Measured properties

| formula | unit cell, measured |
|---|---|
| LaNi5H6 | a = 5.39 Å, c = 4.25 Å |
| SrLi0.5Re0.5O3 (perovskite, pseudocubic subcell, cube root of volume per formula unit) | a = 3.94 Å |
| V30Fe10Ti31Cr29 (Im-3m, bcc) | a = 3.03 Å |
| Zn(N2H4)2(NCS)2 (monoclinic) | a = 7.14 Å, b = 14.76 Å, c = 4.21 Å |
| La0.75Li0.5Al11.75O19 (P63/mmc, powder, magnetoplumbite) | a = 5.57 Å, c = 21.96 Å |
| InSb | a = 6.5 Å |
| RbCdI3(H2O) | a = 10.91 Å, b = 10.03 Å, c = 8.78 Å |
| Na2S (Fm-3m, C1) | a = 6.52 Å |
| EuGd2S4 (I-43d, Th3P4 type) | a = 8.51 Å |
| Hg0.9Re0.1Ba2Ca2Cu3O8 (film, Hg-1223, nominal Re content, as-grown c-axis film on SrTiO3, likely strained) | c = 15.65 Å |
| Li2FeSiO4 (Pmnb) | a = 6.28 Å, b = 10.66 Å, c = 5.04 Å |
| BaPbO3 (perovskite) | a = 4.27 Å |
| Sm3Fe26.7V2.3 (Nd3(Fe,Ti)29 type) | a = 10.61 Å, b = 8.55 Å, c = 9.71 Å |
| PoCl2 | a = 4.33 Å, b = 8.94 Å, c = 7.29 Å |
| NaSbS2 (Fm-3m, β, NaCl type, high-temperature modification) | a = 5.77 Å |
| CsBSi2O6 (orthorhombic, metastable, prepared by glass crystallization at about 800 C) | a = 6.59 Å, b = 11.82 Å, c = 12.62 Å |